For FeB, the bandgap is zero.

FeOCl is a semiconductor with a bandgap of 1.9 eV.